Table 9. Bandgap of some solids
Material	$E_g$ (eV)
Cu₂BaGeS₄	2.49
lutetium sesquisulfide	3.18
CdDy₂S₄	2.5
Dy₄GaSbS₉	2.58
CuGa₃S₅	2.4
Ag₂SrGeS₄	1.73